According to lab measurements, Pu (δ, fcc, 593 K) has a density of 15.92 g/cm³.
According to lab measurements, BaSm2S4 (Pnma, CaFe2O4 type, low-temperature modification) has a density of 4.98 g/cm³.
According to lab measurements, Te (amorphous, 293 K) has a density of 6.02 g/cm³.
According to lab measurements, AlPO4 (rhombohedral, 298 K) has a density of 2.56 g/cm³.
In the laboratory, CaAl3(PO4)2(OH)5(H2O) (crandallite, USA sample, specific gravity) shows a density of 2.92 g/cm³.
In the laboratory, MgNH4PO4(H2O)6 (struvite, given as specific gravity) shows a density of 1.715 g/cm³.
In the laboratory, FeS2 (Pa-3, pyrite, calculated from cell) shows a density of 5.013 g/cm³.
In the laboratory, Cu0.581Ni0.419 (nominal Cu-40 wt% Ni) shows a density of 8.9 g/cm³.